Measured properties

Ni (film, electroformed foil, chloride bath at 55 C) was studied experimentally, and its Young's modulus equals 212 GPa. Al2O3 (hexagonal, whisker, tensile modulus) was studied experimentally, and its Young's modulus equals 430 GPa. Ni (293 K) was studied experimentally, and its Young's modulus equals 206 GPa. As measured, Si (cubic, 298 K) is found to have a Young's modulus of 162 GPa. ZnO (film, sputtered on SiN/Si) was studied experimentally, and its Young's modulus equals 115 GPa. As measured, MgO (ceramic) is found to have a Young's modulus of 270 GPa. Ag (fcc, 293 K) was studied experimentally, and its Young's modulus equals 80 GPa. As measured, Al4.68Si1.32O9.66 (Pbam, ceramic, mullite, 0.6% porosity) is found to have a Young's modulus of 222 GPa. As measured, Si (film, polycrystalline (polysilicon) MEMS film) is found to have a Young's modulus of 174 GPa. W (wire) was studied experimentally, and its Young's modulus equals 410 GPa. LiF (listed for {011} crack plane) was studied experimentally, and its Young's modulus equals 123 GPa. As measured, Pb (523 K) is found to have a Young's modulus of 15 GPa. As measured, Fe0.764Al0.236 is found to have a Young's modulus of 130 GPa. As measured, C (graphite, in the basal plane, 298 K) is found to have a Young's modulus of 1020 GPa. AlN (ceramic, commercial tile, manufacturer's static value) was studied experimentally, and its Young's modulus equals 310 GPa. SiC (P63mc, (0001) face, 6H, 298 K) was studied experimentally, and its Young's modulus equals 448 GPa. As measured, Ti (α (hcp), in the basal plane, 298 K) is found to have a Young's modulus of 100 GPa. As measured, C (amorphous, film, diamond-like carbon, sp3 content 85%) is found to have a Young's modulus of 400 GPa. Al (Fm-3m, fcc) was studied experimentally, and its Young's modulus equals 72 GPa. Ta (commercially pure) was studied experimentally, and its Young's modulus equals 186 GPa. As measured, Mg3Si2O5(OH)4 (chrysotile, natural asbestos fibre, along fibre axis) is found to have a Young's modulus of 160 GPa. CdS (polycrystal, hexagonal, isotropic average from single-crystal data, 293 K) was studied experimentally, and its Young's modulus equals 42 GPa. As measured, Pd0.775Cu0.06Si0.165 (amorphous, as-spun metallic glass ribbon) is found to have a Young's modulus of 94 GPa. As measured, Ga2O3 (C2/m, β) is found to have a Young's modulus of 228 GPa. As measured, BeAl2O4 (Pnma, alexandrite, Cr-doped) is found to have a Young's modulus of 469 GPa. As measured, FeAl (polycrystal, B2, typical value for 40-49 at.% Al) is found to have a Young's modulus of 250 GPa. Al2O3 (density 3.7 g/cm3, not fully dense) was studied experimentally, and its Young's modulus equals 300 GPa. Cu (polycrystal, annealed wire, anisotropic, along wire axis) was studied experimentally, and its Young's modulus equals 129 GPa. K (Im-3m, bcc, 90 K) was studied experimentally, and its Young's modulus equals 3.5 GPa. SiO2 (low cristobalite) was studied experimentally, and its Young's modulus equals 65 GPa. As measured, Cr0.50Al0.50N (film, arc ion plated coating, Poisson's ratio 0.25 assumed) is found to have a Young's modulus of 372 GPa. As measured, Ni (293 K) is found to have a Young's modulus of 203 GPa.